Experimental results

As measured, WCl6 (gamma) is found to have a heat of fusion of 6.7 kJ/mol.

K (Im-3m, bcc) was studied experimentally, and its heat of fusion equals 2.3208 kJ/mol.